Measured properties

## BaH2 (298 K)
Experimental results
heat capacity: 46 J/(mol K)

## Cd (gamma, 298 K)
Experimental results
heat capacity: 26 J/(mol K)

## Al2O3 (κ, smoothed curve fitted to measured data, 298.15 K)
Experimental results
heat capacity: 81 J/(mol K)

## Se (at STP)
Experimental results
heat capacity: 25 J/(mol K)

## Ti (298.15 K)
Experimental results
heat capacity: 25 J/(mol K)

## Yb (β, 298 K)
Experimental results
heat capacity: 27 J/(mol K)

## KMg3AlSi3O10(OH)2 (phlogopite (ordered), 298 K)
Experimental results
heat capacity: 355 J/(mol K)

## BaSO4 (powder, barite, mineral filler grade)
Experimental results
heat capacity: 109 J/(mol K)